Reported measurements

[measured] ZrC0.6 (Fm-3m, NaCl type): indentation hardness = 18 GPa